Measured properties

Q: What linear thermal expansion coefficient has been measured for UO2 (ceramic, 293 to 1273 K)?
A: 10 10⁻⁶/K.

Q: What linear thermal expansion coefficient has been measured for Pb (293 to 373 K)?
A: 29.5 10⁻⁶/K.